Reported measurements

C60 (likely solvated crystals) was studied experimentally, and its transverse speed of sound equals 2.1 km/s. As measured, MgO (293 K) is found to have a transverse speed of sound of 5.76 km/s. As measured, Ti is found to have a transverse speed of sound of 3.1 km/s. Sn was studied experimentally, and its transverse speed of sound equals 1.7 km/s. As measured, MgSiO3 (ilmenite, isotropic average from elastic moduli, 298 K) is found to have a transverse speed of sound of 5.89 km/s. As measured, Au (cubic, 0 K) is found to have a transverse speed of sound of 1.225 km/s. CaSnO3 (polycrystal, orthorhombic) was studied experimentally, and its transverse speed of sound equals 4.02 km/s. As measured, CaF2 (polarised along [1-10], along [110], 293 K) is found to have a transverse speed of sound of 4.24 km/s. As measured, MgO (Fm-3m, periclase) is found to have a transverse speed of sound of 6.01 km/s. Cu (polarized along [1-10], along [110], 293 K) was studied experimentally, and its transverse speed of sound equals 1.62 km/s. As measured, Er (293 K) is found to have a transverse speed of sound of 1.807 km/s. Mg58.5Cu30.5Y11 (amorphous) was studied experimentally, and its transverse speed of sound equals 2.4 km/s. As measured, Ge (Fd-3m, diamond, [1-10] polarization, along [110]) is found to have a transverse speed of sound of 2.77 km/s. As measured, NaClO3 (along [111], 293 K) is found to have a transverse speed of sound of 2.52 km/s. As measured, TlCl (Pm-3m, CsCl type, Hill average from single-crystal constants, 300 K) is found to have a transverse speed of sound of 1.147 km/s. Fe (isotropic average from elastic moduli, 298 K) was studied experimentally, and its transverse speed of sound equals 3.25 km/s.